Reported measurements

formula, source, effective paramagnetic moment [μB]
Ho (for Ho), experimental, 10.8